formula	static permittivity (measured)
ErFeO3 (real part, at submillimetre wavelengths (100-1000 GHz), near AF-mode AFMR, along b, 300 K)	23
Ba0.6Sr0.4TiO3 (film, Ag-doped)	269